Si (amorphous, film, intrinsic, self-ion-implanted, H peak 3e20 cm-3, for H, 653 to 913 K) by measurement -> diffusion prefactor D0 0.4 cm²/s
Fe0.478Al0.522 (Pm-3m, B2, for Co, 1173 to 1423 K) by measurement -> diffusion prefactor D0 148 cm²/s
Si (for C, 1323 to 1673 K) by measurement -> diffusion prefactor D0 1.9 cm²/s
Cd (for Cd, in the basal plane, 420 to 600 K) by measurement -> diffusion prefactor D0 0.18 cm²/s
Al (interdiffusion, at 0 at.% Mg, for Mg, 523 to 713 K) by measurement -> diffusion prefactor D0 1 cm²/s
NiAl2O4 (spinel, for Ni) by measurement -> diffusion prefactor D0 0.0003 cm²/s
Ca5(PO4)3OH (ceramic, hydroxyapatite, water vapour pressure below 4.0 kPa, for Sr, 1273 to 1673 K) by measurement -> diffusion prefactor D0 41 cm²/s
AgAl11O17 (β-alumina, M+ self-diffusion, ideal formula, actual has excess M+, for Ag, in the basal plane, 473 to 673 K) by measurement -> diffusion prefactor D0 0.00016 cm²/s
Zr (α, for H, 573 to 873 K) by measurement -> diffusion prefactor D0 0.0007 cm²/s
Ti (polycrystal, β, second (low-Q) term of two-exponential fit, for P, 1218 to 1873 K) by measurement -> diffusion prefactor D0 0.00036 cm²/s
Be (for Ag, in the basal plane, 929 to 1170 K) by measurement -> diffusion prefactor D0 1.8 cm²/s
Si (neutral vacancy component, for Al) by measurement -> diffusion prefactor D0 1.4 cm²/s
Si (interstitial mechanism, for Li) by measurement -> diffusion prefactor D0 0.0023 cm²/s
Au0.447Cu0.553 (interdiffusion, for Cu, 659 to 827 K) by measurement -> diffusion prefactor D0 0.83 cm²/s
ZnO (for Zn, 1213 to 1298 K) by measurement -> diffusion prefactor D0 5 cm²/s
Ag0.982Cu0.018 (tracer diffusion in homogeneous alloy; percentages taken as atomic, for Ag, 973 to 1123 K) by measurement -> diffusion prefactor D0 0.66 cm²/s
Li (low-temperature term of two-exponential fit, for Li) by measurement -> diffusion prefactor D0 0.038 cm²/s
Nb (above 273 K, for H) by measurement -> diffusion prefactor D0 0.0005 cm²/s
Ge (for As) by measurement -> diffusion prefactor D0 6 cm²/s
Zn (for Cd, 498 to 689 K) by measurement -> diffusion prefactor D0 0.11 cm²/s
Au (for Sn, 972 to 1272 K) by measurement -> diffusion prefactor D0 0.04 cm²/s
Ge (for Si, 823 to 1173 K) by measurement -> diffusion prefactor D0 42 cm²/s
Mo (bcc, for Mo, 1360 to 2773 K) by measurement -> diffusion prefactor D0 8 cm²/s
Ti (polycrystal, β, low-energy term of two-exponential fit, for Ni, 1203 to 1923 K) by measurement -> diffusion prefactor D0 0.017 cm²/s